Laboratory data

Experiment gives SrFe12O19 (hexagonal) a Curie temperature of 450 °C.

Experiments find that Li0.85Fe1.35Mn0.02Ti0.7Al0.1O4 (ceramic) has a Curie temperature of 247 °C.

Experiment gives Dy (hcp) a Curie temperature of -185 °C.

Experiment gives Fe2O3 (powder, gamma, inverse spinel) a Curie temperature of 675 °C.

Experiment gives Mg0.95Mn0.19Ni0.4Ti0.4Fe1.06O4 (ceramic) a Curie temperature of 158 °C.

Experiments find that Er2Fe17N2.7 has a Curie temperature of 424 °C.

Experiment gives Mn3.66Cr0.34N0.915 (powder, perovskite type) a Curie temperature of 493 °C.

Experiment gives Ni0.64Zn0.36Fe2O4 (ceramic) a Curie temperature of 350 °C.

Experiment gives Fe1.5Ti0.5O3 (titanohematite, approximate, cation-ordered ferrimagnetic solid solution) a Curie temperature of 200 °C.

Experiments find that Mg1.1Fe1.8V0.1O4 (Fd-3m, spinel, slowly cooled) has a Curie temperature of 270 °C.

Experiment gives FeCr2O4 (chromite, cubic spinel) a Curie temperature of -185 °C.

Experiment gives Ba3Cu2Fe24O41 (Z-type hexaferrite) a Curie temperature of 440 °C.